Laboratory data

MgSiO3 (perovskite) | lab-measured | bulk modulus 245 GPa
Sm3Ga5O12 (Ia-3d, garnet, cubic, adiabatic, from single-crystal elastic constants, 293 K) | lab-measured | bulk modulus 169.27 GPa